Experimental results

Na2Al2Si3O10(H2O)2 (Fdd2, natrolite, approximate) | experimental | birefringence 0.012
CaTiSiO5 (at 589 nm, sphene) | experimental | birefringence 0.12
Cd2SiO4 (at 589 nm) | experimental | birefringence 0.014
KAlSi3O8 (at 589 nm, orthoclase, maximum birefringence) | experimental | birefringence 0.006
Ca2FeAl2(OH)(BO3)(Si4O12) (at 589 nm, axinite) | experimental | birefringence 0.01
KMgCl3(H2O)6 (at 589 nm, carnallite) | experimental | birefringence 0.027
Rb2Ni(SeO4)2(H2O)6 (at 589 nm, monoclinic Tutton's salt) | experimental | birefringence 0.019
BaTiO3 (at 546 nm, flux-grown, ferroelectric phase) | experimental | birefringence 0.056
Ag3AsS3 (at 589 nm, proustite) | experimental | birefringence 0.29
BaTiO3 (orthorhombic, n_a - n_b, orthorhombic axes, a polar, 273 K) | experimental | birefringence 0.12
Mg6Cr2(CO3)(OH)16(H2O)4 (at 589 nm, stichtite) | experimental | birefringence 0.026
KCaCl3 (at 589 nm, chlorocalcite) | experimental | birefringence 0.01